Se (amorphous, first RDF peak, for Se-Se) | experimental | bond length 2.32 Å
Ca(H2PO2)2 (for P-O) | experimental | bond length 1.505 Å